Reported measurements

Researchers measured Ca (0 K) and found that its cohesive energy is 42.1 kcal/mol. Researchers measured Li (heat of sublimation to monatomic gas) and found that its cohesive energy is 38.41 kcal/mol. Researchers measured Pt (enthalpy of sublimation) and found that its cohesive energy is 136 kcal/mol. Researchers measured AlN (four-coordinate structure) and found that its cohesive energy is 267 kcal/mol. When TlCl (298 K) is measured, the cohesive energy is 117.5 kcal/mol. Researchers measured Cu (heat of atomization, 300 K) and found that its cohesive energy is 81.1 kcal/mol. Researchers measured Mn (enthalpy of formation of gaseous atoms, 298 K) and found that its cohesive energy is 67 kcal/mol. When Sn (enthalpy of atomization from standard state, 298 K) is measured, the cohesive energy is 72 kcal/mol. When Al (0 K) is measured, the cohesive energy is 76.94 kcal/mol. When AlAs (four-coordinate structure) is measured, the cohesive energy is 178 kcal/mol. Researchers measured Ta (bcc, heat of sublimation) and found that its cohesive energy is 186.8 kcal/mol. Researchers measured La (heat of vaporization at 0 K) and found that its cohesive energy is 103.1 kcal/mol. Researchers measured Sr (sublimation heat at 0 K, 0 K) and found that its cohesive energy is 39 kcal/mol. When Si (enthalpy of atomization) is measured, the cohesive energy is 109 kcal/mol. Researchers measured P (white, enthalpy of atomization at 300 K, 300 K) and found that its cohesive energy is 75 kcal/mol. When Rh (sublimation enthalpy at room temperature, 298 K) is measured, the cohesive energy is 134.2 kcal/mol. When Cu (heat of sublimation, approximate) is measured, the cohesive energy is 81 kcal/mol. When Na (heat of atomisation from standard state) is measured, the cohesive energy is 25.9 kcal/mol. Researchers measured Y (hcp, heat of sublimation at 25 C, 298 K) and found that its cohesive energy is 101.5 kcal/mol. Researchers measured Co (enthalpy of formation of gaseous atoms at 298 K, 298 K) and found that its cohesive energy is 102.4 kcal/mol. Researchers measured Tm (P63/mmc, hcp, atomization enthalpy at 298 K, 298 K) and found that its cohesive energy is 58 kcal/mol. When Re (enthalpy of formation of gaseous atoms, 298 K) is measured, the cohesive energy is 189 kcal/mol. Researchers measured AlN and found that its cohesive energy is 267 kcal/mol. When ZnO (atomization energy per formula unit) is measured, the cohesive energy is 173.8 kcal/mol.